Measurements on Yb2(WO4)3 (Pbcn, orthorhombic, 473 to 1073 K) yield a volume thermal expansion coefficient of -19.1 10⁻⁶/K.
Measurements on BaSO4 (barite, 298 to 1158 K) yield a volume thermal expansion coefficient of 63.7 10⁻⁶/K.
By experiment, one obtains for H2O (ice I, bulk ice, averaged and smoothed data, 220 K) a volume thermal expansion coefficient of 125 10⁻⁶/K.
Measurements on Pb yield a volume thermal expansion coefficient of 89 10⁻⁶/K.
By experiment, one obtains for H2O (ice, 273 K) a volume thermal expansion coefficient of 159 10⁻⁶/K.
Measurements on Er2W0.5Mo2.5O12 (orthorhombic, 473 to 1073 K) yield a volume thermal expansion coefficient of -16.5 10⁻⁶/K.
Measurements on Fe3Al2(SiO4)3 (garnet, 293 K) yield a volume thermal expansion coefficient of 15 10⁻⁶/K.
By experiment, one obtains for Ca2Mg5Si8O22(OH)2 (C2/m, tremolite, mean from room temperature) a volume thermal expansion coefficient of 31.3 10⁻⁶/K.
By experiment, one obtains for NaBr a volume thermal expansion coefficient of 135 10⁻⁶/K.
Measurements on SbI3 (R-3, 194 to 290 K) yield a volume thermal expansion coefficient of 170 10⁻⁶/K.
By experiment, one obtains for CrOBr (FeOCl type, 78 to 300 K) a volume thermal expansion coefficient of 31 10⁻⁶/K.
By experiment, one obtains for NaAlSi2O6 (jadeite, 1073 K) a volume thermal expansion coefficient of 38 10⁻⁶/K.
Measurements on CoSb2 (monoclinic, 300 K) yield a volume thermal expansion coefficient of 68 10⁻⁶/K.
By experiment, one obtains for Ag (fcc) a volume thermal expansion coefficient of 57 10⁻⁶/K.
Measurements on Zr (α, linear fit evaluated at 0 C, 273 K) yield a volume thermal expansion coefficient of 17.304 10⁻⁶/K.
By experiment, one obtains for Cd (293 to 453 K) a volume thermal expansion coefficient of 92.5 10⁻⁶/K.
Measurements on C60O (fcc, average above the 278 K transition) yield a volume thermal expansion coefficient of 109 10⁻⁶/K.
By experiment, one obtains for Na (300 K) a volume thermal expansion coefficient of 209 10⁻⁶/K.
Measurements on C (Fd-3m, diamond) yield a volume thermal expansion coefficient of 2.7 10⁻⁶/K.
Measurements on EuBa2Cu3O6.85 (powder, 93 to 173 K) yield a volume thermal expansion coefficient of 23.5 10⁻⁶/K.
Measurements on S (native sulphur, 286.4 to 323.5 K) yield a volume thermal expansion coefficient of 223 10⁻⁶/K.
By experiment, one obtains for C (graphite) a volume thermal expansion coefficient of 23.6 10⁻⁶/K.
Measurements on Mg2SiO4 (ringwoodite) yield a volume thermal expansion coefficient of 30.7 10⁻⁶/K.
Measurements on ZrW2O8 (10 to 300 K) yield a volume thermal expansion coefficient of -27.3 10⁻⁶/K.
By experiment, one obtains for TlCl a volume thermal expansion coefficient of 158 10⁻⁶/K.
Measurements on KClO4 (78 to 195 K) yield a volume thermal expansion coefficient of 110 10⁻⁶/K.
By experiment, one obtains for CsCl (Pm-3m, powder, CsCl type, in the transition region, near 480 C) a volume thermal expansion coefficient of 125 10⁻⁶/K.
Measurements on RbBr (194 to 273 K) yield a volume thermal expansion coefficient of 104 10⁻⁶/K.
Measurements on Be3Al2Si6O18 (beryl, 298 to 1073 K) yield a volume thermal expansion coefficient of 2.3 10⁻⁶/K.
Measurements on LiAlSiO4 (β-eucryptite, unit-cell expansion, mean over range, 297 to 713 K) yield a volume thermal expansion coefficient of 1 10⁻⁶/K.
By experiment, one obtains for SiO2 (quartz, 673 K) a volume thermal expansion coefficient of 69 10⁻⁶/K.
Measurements on V2O3 (R-3c, karelianite (corundum), 300 to 710 K) yield a volume thermal expansion coefficient of 42.6 10⁻⁶/K.